## ZrSiO4 (I41/amd, at 589 nm, zircon, high-property (non-metamict) gem zircon, along c)
Lab-measured results
refractive index: 1.984

## Al2O3 (at 633 nm, trigonal, along c)
Lab-measured results
refractive index: 1.758

## Cu2Cl(OH)3 (P21/m, at 589 nm, botallackite, greatest principal value)
Lab-measured results
refractive index: 1.846

## MgHPO4(H2O)7 (C2/c, at 589 nm, phosphorrösslerite, middle principal value)
Lab-measured results
refractive index: 1.485

## Be3Al2Si6O18 (at 589 nm, beryl, single listed index)
Lab-measured results
refractive index: 1.598

## Al2Si2O5(OH)4 (at 589 nm, kaolinite, middle principal value)
Lab-measured results
refractive index: 1.566

## ZrO2 (film, at 1060 nm, reactively sputtered film)
Lab-measured results
refractive index: 2.2

## H6K3Al5(PO4)8(H2O)13 (at 589 nm, francoanellite, in the basal plane)
Lab-measured results
refractive index: 1.51